Pb0.988(Ti0.48Zr0.52)0.976Nb0.024O3 (ceramic, tetragonal perovskite, poled ceramic) | lab-measured | piezoelectric coefficient d15 584 pC/N
BaTiO3 | lab-measured | piezoelectric coefficient d15 587 pC/N
LiGaO2 (orthorhombic) | lab-measured | piezoelectric coefficient d15 -6.9 pC/N
BaTiO3 (ceramic, tetragonal perovskite, poled) | lab-measured | piezoelectric coefficient d15 270 pC/N
PbZn0.3067Nb0.6133Ti0.08O3 (PZN-8%PT, domain-engineered crystal) | lab-measured | piezoelectric coefficient d15 159 pC/N
PbMg0.1933Nb0.3867Ti0.42O3 (tetragonal perovskite, single-domain, 298 K) | lab-measured | piezoelectric coefficient d15 131 pC/N
CdS (hexagonal (6mm)) | lab-measured | piezoelectric coefficient d15 -14 pC/N
BaTiO3 (ceramic, poled ceramic, approximate average value) | lab-measured | piezoelectric coefficient d15 230 pC/N
Pb(Zr0.54Ti0.46)O3 (ceramic, perovskite, poled, 298 K) | lab-measured | piezoelectric coefficient d15 440 pC/N